Reported measurements

Experiment gives Dy0.93Y0.07 (P63/mmc, polycrystal, hexagonal, 298 K) a unit cell of a = 3.61 Å, c = 5.67 Å.
Experiment gives TiH1.95 (Fm-3m, fcc) a unit cell of a = 4.454 Å.
Experiment gives YFe10.5Cr1.5 (I4/mmm, ThMn12 type) a unit cell of a = 8.442 Å, c = 4.745 Å.
Experiments find that MnCo0.8Be1.2 (Fd-3m, MgCu2 type) has a unit cell of a = 6.2 Å.
Experiment gives PuTe2 (pseudo-tetragonal) a unit cell of a = 4.39 Å, c = 8.94 Å.
Experiment gives Cu2SnS3 (monoclinic) a unit cell of a = 6.654 Å.
Experiments find that Na2MgAlF7 (weberite) has a unit cell of a = 7.3 Å, c = 7.06 Å.
Experiments find that Fe0.6Sb0.4 (P63/mmc, NiAs type) has a unit cell of a = 4.13 Å.
Experiment gives Mg3(PO4)2B2O3(H2O)8 (lüneburgite, monoclinic) a unit cell of a = 10.1 Å, b = 7.62 Å, c = 9.81 Å.
Experiment gives K2FeF5 (298 K) a unit cell of c = 12.877 Å.
Experiment gives Fe2C (η, orthorhombic) a unit cell of a = 4.7 Å, b = 4.32 Å, c = 2.83 Å.
Experiment gives Ca2SnS4 (orthorhombic) a unit cell of a = 13.88 Å.